By experiment, one obtains for K (atomisation enthalpy at 300 K, 300 K) a cohesive energy of 21 kcal/mol. Measurements on Kr (solid, sublimation enthalpy at melting point) yield a cohesive energy of 2.5 kcal/mol. By experiment, one obtains for Ir (sublimation enthalpy at 25 C, 298 K) a cohesive energy of 160 kcal/mol. Measurements on Ba (Im-3m, A2, heat of sublimation at 298 K, 298 K) yield a cohesive energy of 44 kcal/mol.